Experimental results

formula, source, piezoelectric coefficient e22 [C/m²]
LiNbO3, experimental, 2.5